Laboratory data

[experimental] NdFe11Ti (I4/mmm, ThMn12 type): unit cell = a = 8.56 Å, c = 4.78 Å
[experimental] Sr7Ga2Sb6 (cubic, 120 K): unit cell = a = 9.915 Å
[experimental] TiCu4 (I4/m, α, D1a, MoNi4 type): unit cell = a = 5.84 Å, c = 3.62 Å
[experimental] Cd2GaTe3Br (cubic): unit cell = a = 6.284 Å
[experimental] NaPuF4 (β2-Na2ThF6 type): unit cell = a = 6.13 Å, c = 3.75 Å
[experimental] Kr (Fm-3m, fcc, about 98% pure, 20.6 K): unit cell = a = 5.6 Å
[experimental] Fe2O3 (P213, maghemite (γ), cubic defect spinel): unit cell = a = 8.32 Å
[experimental] LaI3 (orthorhombic): unit cell = a = 10.05 Å, b = 14.1 Å, c = 4.33 Å
[experimental] Ca3SiO5 (M3, stabilised by minor elements): unit cell = a = 12.242 Å, b = 7.027 Å, c = 9.307 Å
[experimental] LaCoO3 (tetragonal, low-temperature phase, tetragonal microstructure): unit cell = a = 3.84 Å, c = 11.81 Å
[experimental] CsMnF3 (hexagonal, 298 K): unit cell = a = 6.213 Å, c = 15.074 Å
[experimental] Fe2SiO4 (fayalite): unit cell = a = 4.83 Å, b = 10.49 Å, c = 6.1 Å